Reported measurements

By experiment, one obtains for Ge (298 K) a standard entropy of 7.5 cal/(mol K).
By experiment, one obtains for Nb2C (298 K) a standard entropy of 15 cal/(mol K).
By experiment, one obtains for MnSb (298 K) a standard entropy of 22 cal/(mol K).
Measurements on NH4Cl (II, 298 K) yield a standard entropy of 23 cal/(mol K).
By experiment, one obtains for KMg3AlSi3O10F2 (298 K) a standard entropy of 80 cal/(mol K).
By experiment, one obtains for Ta (bcc) a standard entropy of 9.9 cal/(mol K).
Measurements on PbSiO3 (monoclinic, 298 K) yield a standard entropy of 26 cal/(mol K).
By experiment, one obtains for Fe0.95O (298 K) a standard entropy of 13 cal/(mol K).
Measurements on Nd2O3 (La2O3 type, 298 K) yield a standard entropy of 38 cal/(mol K).
Measurements on PbMoO4 (298 K) yield a standard entropy of 40 cal/(mol K).
Measurements on CaH2 (PbCl2 type, 298 K) yield a standard entropy of 10 cal/(mol K).
By experiment, one obtains for CaSO4 (β-soluble form, 298 K) a standard entropy of 26 cal/(mol K).